- La(OH)3 (P63/m, hexagonal): unit cell (experimental) a = 6.531 Å, c = 3.853 Å
- NdBO3 (hexagonal pseudo-vaterite): unit cell (experimental) a = 3.896 Å, c = 9.028 Å
- AlPO4 (P3121, low-quartz): unit cell (experimental) c = 10.93 Å
- Cs2AgTbCl6 (Fm-3m, elpasolite (cubic K2NaAlF6 type)): unit cell (experimental) a = 10.735 Å
- Rh0.192Mn0.808 (Fm-3m, γ-Mn (fcc), quenched from 1050 °C): unit cell (experimental) a = 3.809 Å
- Tc (hexagonal): unit cell (experimental) a = 2.743 Å, c = 4.4 Å
- Ni3Ta (polycrystal, orthorhombic, phase within multiphase Ni-Al-Ta alloy, dissolves about 2-3 at.% Al): unit cell (experimental) a = 5.088 Å
- NH4MnF3 (Pm-3m, cubic perovskite): unit cell (experimental) a = 4.239 Å
- Pb8O2Zn(OH)6(S2O3)4 (redmondite, monoclinic): unit cell (experimental) a = 9.167 Å, b = 10.658 Å, c = 14.062 Å
- NiLi2F4 (Fd-3m, inverse spinel): unit cell (experimental) a = 8.31 Å
- NaSbO3 (Fd-3m, cubic): unit cell (experimental) a = 10.2 Å
- MoN (Fm-3m, film, B1 (NaCl type), reactive rf sputtered): unit cell (experimental) a = 4.212 Å
- Pr (P63/mmc, dhcp, along a): unit cell (experimental) a = 3.672 Å
- VS (P63/mmc, NiAs type): unit cell (experimental) a = 3.34 Å, c = 5.78 Å
- FeNb2Se4 (P6322, powder, Fe1/2NbSe2 type): unit cell (experimental) c = 12.773 Å
- Ti (β, 1173 K): unit cell (experimental) a = 3.32 Å